Experimental results

formula, source, bond length [Å]
"Ba4GeAs4 (P-43n, for Ge-As)", measured, 2.46
"N2O4 (monoclinic, for N-O)", measured, 1.21
"Rb2As2F10O(H2O) (As(1) to bridging O, for As-O)", measured, 1.77
"GeTe (amorphous, average first-neighbour distance, pair not resolved)", measured, 2.7
"IrAs3 (Im-3, CoAs3 type (skutterudite), for Ir-As)", measured, 2.445
"LiClO4(H2O)3 (P63mc, for Cl-O)", measured, 1.44
"Mg3Si4O10(OH)2 (talc, mean tetrahedral distance, for Si-O)", measured, 1.621
"Eu8Ga16Ge30 (β, clathrate, shortest guest-host distance, larger cage, for Eu-Ga/Ge)", measured, 3.59
"YPd3S4 (Pm-3n, powder, NaPt3O4 type, for Y-S)", measured, 2.873
"XeF4 (P21/c, monoclinic, for Xe-F)", measured, 1.91
"Ca (α, fcc, for Ca-Ca, 293 K)", measured, 3.94
"As4S4 (realgar, for As-S)", measured, 2.21
"GaSb (zincblende, for Ga-Sb, 298 K)", measured, 2.639
KCl (for K-Cl), measured, 3.145
"PdO (P42/mmc, tetragonal, for Pd-O)", measured, 2
"YB4 (P4/mbm, UB4 type, B(2)-B(2)', boron pair in 7-ring, for B-B)", measured, 1.752